Measured properties

| composition | electron mobility [cm²/(V s)], experimental |
|---|---|
| ZnSe (cubic, 298 K) | 530 |
| Ge (low-field) | 3900 |
| Ba7.93Ga17.13Si28.72 (1.1e+21 carriers per cm³, 298 K) | 7.3 |
| Si (film, 1e+16 carriers per cm³, n-type, 0.5 um (100) film on (100) spinel, Hall) | 140 |
| C (7.4e+18 carriers per cm³, graphite, majority carriers, natural single crystal, in the basal plane, 300 K) | 10900 |
| Ga0.25In0.75As0.5P0.5 (film, undoped, MOVPE, lattice-matched to InP, 1.3 um emission, 300 K carrier density 1e15, 77 K) | 45000 |
| GaAs (film, 4.1e+15 carriers per cm³, n-type, unintentionally doped, (111) epitaxial on Verneuil spinel, Hall) | 3820 |
| WO3 | 11 |
| GaAs (film, 1.8e+15 carriers per cm³, 1.7 um thick layer, Hall, 300 K) | 8000 |
| Ga2O3 (C2/m, film, 7.4e+15 carriers per cm³, β, n-type, MOCVD on (010) Ga2O3:Fe) | 176 |
| Al0.087Ga0.913As (film, n-type, OMVPE epitaxial layer, Hall, 77 K) | 22000 |
| GaAs (semi-insulating, O-doped, Hall, 296 K) | 4500 |
| Ga2O3 (C2/m, film, 1e+20 carriers per cm³, β, Sn-doped, MBE homoepitaxial film, Hall, 298 K) | 39 |
| Sn (α) | 2000 |
| Ga2O3 (film, 7.4e+19 carriers per cm³, β, Si-doped, homoepitaxial PLD film on (010) substrate, Hall) | 25 |
| SiC (4H, along c) | 800 |